SiC (P63mc, 4H, acceptor, for B) was studied experimentally, and its defect level above the valence band equals 655 meV. As measured, GaAs (acceptor, for C) is found to have a defect level above the valence band of 27 meV.